Values from experiment

Experiments find that ZnS (film, evaporated thin film) has a static permittivity of 8.

Experiment gives MnNb2O6 (columbite, low frequency, along a, 298 K) a static permittivity of 17.4.

Experiments find that Al2O3 (R-3c, sapphire, 10^3 to 10^9 Hz, along c, 298 K) has a static permittivity of 11.5.

Experiments find that Ba(Zn0.2Co0.133Nb0.667)O3 (ceramic, microwave frequency) has a static permittivity of 36.

Experiments find that LiNbO3 (low frequency, in the basal plane) has a static permittivity of 78.

Experiments find that LaAlO3 (film, gate dielectric) has a static permittivity of 25.

Experiment gives NH4H2AsO4 (tetragonal, along c, 298 K) a static permittivity of 12.

Experiment gives MgNb2O6 (Pbcn, ceramic, columbite, microwave frequency) a static permittivity of 21.4.

Experiment gives KTaO3 (at 200 kHz, 298 K) a static permittivity of 242.

Experiments find that Ca2Mg5Si8O22(OH)2 (tremolite) has a static permittivity of 7.6.

Experiments find that C (Fd-3m, diamond, at 1 MHz, 298 K) has a static permittivity of 5.5.

Experiment gives Ba2NaNb5O15 (orthorhombic, unclamped (constant stress), along b, 296 K) a static permittivity of 247.

Experiment gives SiC (hexagonal (α), at 100 kHz, 77 K) a static permittivity of 10.2.

Experiments find that Li0.9Fe1.3Ti0.8O4 (ceramic, spinel, low-loss sample) has a static permittivity of 11.

Experiments find that Ba3.5PbNd8BiTi18O54 (ceramic, microwave frequency) has a static permittivity of 101.

Experiment gives KH2PO4 (low frequency, along c) a static permittivity of 21.

Experiment gives LaScO3 (amorphous, film, approximate, same value for all three scandates) a static permittivity of 22.

Experiment gives CaF2 a static permittivity of 6.9.

Experiments find that K1.2Li0.8Nb2O6 (tetragonal (4mm), along c) has a static permittivity of 100.

Experiment gives Si (Fd-3m, diamond, 300 K) a static permittivity of 11.6.

Experiment gives CdSe (298 K) a static permittivity of 10.6.

Experiment gives GaAs (microwave, resistivity 1e7 ohm cm) a static permittivity of 12.3.

Experiments find that Si (microwave, resistivity 10^3 ohm cm) has a static permittivity of 11.7.

Experiment gives CsH3(SeO3)2 (tensor component eps22, at 100 kHz, 273 K) a static permittivity of 63.

Experiments find that BaTiO3 (ceramic, poled, eps33 at constant stress) has a static permittivity of 1700.

Experiment gives Sb2Te3 (along c, 80 K) a static permittivity of 36.5.

Experiment gives Ta2O5 (amorphous, film) a static permittivity of 25.

Experiments find that Ta2O5 (film, at 0.1-50 kHz, anodic film) has a static permittivity of 25.

Experiment gives SrSO4 (celestine, at 75 cm wavelength, along b) a static permittivity of 18.5.

Experiment gives PbZr0.3Ti0.7O3 (film, (111)-textured sol-gel film on Pt/Si, along [111]) a static permittivity of 340.

Experiment gives La3Mg2NbO9 (ceramic, microwave frequency) a static permittivity of 26.8.

Experiments find that Mg2Al4Si5O18 (ceramic, cordierite, commercial microwave dielectric ceramic) has a static permittivity of 4.5.